Researchers measured Zr and found that its melting point is 1820 °C.
When TiC (cubic) is measured, the melting point is 3100 °C.
Researchers measured Cu (IPTS-68 scale) and found that its melting point is 1080 °C.
When Ho (hcp) is measured, the melting point is 1460 °C.